- SiO2 (quartz, adiabatic): elastic constant C14 (measured) 16.8 GPa
- SiO2 (quartz, average of three determinations, natural quartz, constant field, IRE 1945 axes): elastic constant C14 (measured) 18.09 GPa